Measured properties

composition & method & bond length [Å] \\
\hline
P4S7 (for P-P) & experiment & 2.4 \\
BeLiP (P4/nmm, anti-PbFCl type, for Li-P) & experiment & 2.6 \\
Cd0.66Mn2.34Fe(PO4)3 (mean of P2 tetrahedron, for P-O) & experiment & 1.5 \\
Sc2O2S (P63/mmc, hexagonal, for Sc-O) & experiment & 2.2 \\
BaTiO3 (tetragonal perovskite, longest four of twelve, for Ba-O, 298 K) & experiment & 2.9 \\
CuNCS (β, for Cu-S) & experiment & 2.3 \\
LiH (Fm-3m, NaCl type (B1), for Li-H) & experiment & 2 \\
Ca10(PO4)6(OH)2 (mean P-O length in phosphate ion, for P-O) & experiment & 1.5 \\
CeCo4B (P6/mmm, CeCo4B type, for Co-B) & experiment & 2.1 \\
CaPd(CN)4(H2O)5 (C3-N3, uncertainty about 0.05 A, for C-N) & experiment & 1.2 \\
Pd5Sb2 (P63cm, Pd5Sb2 type, for Pd-Sb) & experiment & 2.5 \\
LiN3 (C2/m, for Li-N) & experiment & 2.2 \\
V2H (for V-H) & experiment & 1.6 \\
RhP3 (Im-3, skutterudite, shorter edge of rectangular anion ring, for P-P, 298 K) & experiment & 2.2 \\
USi (Pnma, orthorhombic, for U-U) & experiment & 3.6 \\
FeSb2 (shortest Sb-Sb, along ladder tread, for Sb-Sb) & experiment & 2.9 \\
(NH4)2Co(SO4)2(H2O)6 (P21/c, Tutton salt, shortest of three metal-water distances (M-O9), for Co-O) & experiment & 2.1 \\
Ni4B3 (Pnma, orthorhombic, B(2)-B(2) chain, limited accuracy, for B-B) & experiment & 1.8 \\
TiO2 (P42/mnm, rutile, shorter of two Ti-O distances, for Ti-O) & experiment & 1.9 \\
Tl2Mo6Te6 (hexagonal chain compound, mean of shortest intracluster distances, spread 0.06 A, for Mo-Mo) & experiment & 2.7 \\
Mn3SnC (cubic, low temperature, longer bonds, 0.33 of distribution, for Mn-Mn) & experiment & 2.9 \\
Na (for Na-Na) & experiment & 3.7 \\
S (for S-S) & experiment & 2.1 \\
SrCu2O2 (I41/amd, for Cu-O) & experiment & 1.8 \\
KThP3O10 (bridging O, one of four distinct bonds, for P-O) & experiment & 1.6 \\
SnO (mean, 4-coordinate Sn, square pyramidal, for Sn-O) & experiment & 2.2 \\
CrO2 (2 shorter bonds of CrO6 octahedron, for Cr-O) & experiment & 1.9 \\
ZrSiO4 (I41/amd, zircon, for Zr-O) & experiment & 2.1 \\
NaAlSi3O8 (low albite, mean, tetrahedral T1o site, for Al-O) & experiment & 1.7 \\
KBi(CrO4)(Cr2O7)(H2O) (bridging Cr-O in Cr2O7 group, for Cr-O) & experiment & 1.8 \\
CaCO3 (R-3c, calcite, for C-O, 299 K) & experiment & 1.3 \\
Y2(Pt(CN)4)3(H2O)21 (Pt-Pt spacing along chain, for Pt-Pt) & experiment & 3.2 \\